Laboratory data

Task: give the experimental result for Fe0.302Ni0.698 (extrapolated to 0 K, 0 K).
Answer: spin-wave stiffness 370 meV Å²

Task: give the experimental result for Co75B10Si15 (polycrystal, hcp).
Answer: spin-wave stiffness 235 meV Å²

Q: What spin-wave stiffness has been measured for Fe3Sn2 (extrapolated to 0 K from data above 480 K, 0 K)?
A: 231 meV Å².

Task: give the experimental result for Co75Si15B10 (hcp).
Answer: spin-wave stiffness 213 meV Å²